Reported measurements

In the laboratory, MnTe (Fm-3m, B1, high-temperature modification, stable above 1040 C) shows a unit cell of a = 6.03 Å.

According to lab measurements, AlAsO4(H2O)2 has a unit cell of a = 8.82 Å, b = 9.83 Å, c = 10.12 Å.

In the laboratory, BaMn0.33Ta0.67O3 (hexagonal ordered perovskite) shows a unit cell of a = 5.82 Å, c = 7.13 Å.

In the laboratory, K2NiP2 shows a unit cell of a = 6.43 Å, b = 13.65 Å, c = 5.64 Å.

In the laboratory, Mn (I-43m, α, A12, 293 K) shows a unit cell of a = 8.91 Å.

According to lab measurements, YBa2Cu3O7 (film, orthorhombic, on (100) MgO) has a unit cell of a = 3.82 Å, c = 11.69 Å.

According to lab measurements, BaGa2Se4 (SrAl2Se4 type) has a unit cell of a = 6.48 Å, b = 11.13 Å, c = 11.24 Å.

According to lab measurements, Na5Co3F14 (chiolite-related tetragonal) has a unit cell of a = 7.3 Å, c = 10.21 Å.

In the laboratory, TlGa(SO4)2(H2O)12 (Pa-3, β-alum) shows a unit cell of a = 12.25 Å.

According to lab measurements, HgBa2Ca3Cu4O10 (P4/mmm) has a unit cell of a = 3.85 Å, c = 18.93 Å.

According to lab measurements, NaCaBa3Y(CO3)6(H2O)3 (mckelveyite-(Y), triclinic) has a unit cell of a = 9.17 Å, b = 9.17 Å, c = 7.08 Å.

According to lab measurements, In2S3 (I41/amd, β, tetragonal) has a unit cell of c = 32.33 Å.

In the laboratory, SiC (R3m, 21R) shows a unit cell of a = 3.07 Å, c = 52.78 Å.

According to lab measurements, Na4BeAlSi4O12Cl (beryllosodalite, tetragonal) has a unit cell of a = 8.58 Å, c = 8.82 Å.

In the laboratory, Pu (Im-3m, ε, bcc) shows a unit cell of a = 3.63 Å.

According to lab measurements, Ba(Bi0.5Nb0.5)O3 ((NH4)3FeF6 type ordered perovskite) has a unit cell of a = 8.63 Å.

In the laboratory, LiVO2 (O3) shows a unit cell of a = 2.83 Å, c = 14.87 Å.

According to lab measurements, Na2SO4 (oF56) has a unit cell of a = 5.86 Å.

In the laboratory, Pu (β, 423 K) shows a unit cell of a = 9.23 Å, b = 10.45 Å, c = 7.82 Å.

In the laboratory, CoRh2Te4 (P-3m1, trigonal, 298 K) shows a unit cell of c = 5.43 Å.

According to lab measurements, Cs2Mo6Se6 (P63/m) has a unit cell of c = 4.48 Å.

In the laboratory, Mo2B5 (hexagonal) shows a unit cell of a = 3.01 Å.

According to lab measurements, Cu4Mo6S8 has a unit cell of a = 9.77 Å, c = 10.25 Å.

In the laboratory, ZrO2 (monoclinic, 298 K) shows a unit cell of a = 5.17 Å, c = 5.3 Å.